Experimental results

Experiment gives Tl6I4Se (tetragonal, congruent) a melting point of 432 °C. Experiment gives Ca3(PO4)2 (congruent, approximate) a melting point of 1800 °C.